Reported measurements

CuYO2 (R-3m, delafossite, for Cu-O) by measurement -> bond length 1.827 Å
La2SnS5 (Pbam, for Sn-S) by measurement -> bond length 2.529 Å
Bi2S3 (antimonite type, for Bi-S) by measurement -> bond length 2.6 Å
SrB4O7 (average over the Sr coordination shell, for Sr-O) by measurement -> bond length 2.71 Å
Au3Y3Sb4 (I-43d, Au3Y3Sb4 type, for Y-Au) by measurement -> bond length 3.006 Å
Ni3S2 (heazlewoodite, for Ni-Ni) by measurement -> bond length 2.5 Å
Al4.8Si1.2O9.6 (Pbam, 2/1-mullite, tetrahedral T-O2, mixed Al/Si site, average structure, for (Al,Si)-O) by measurement -> bond length 1.7273 Å
Cd (hcp, for Cd-Cd) by measurement -> bond length 2.98 Å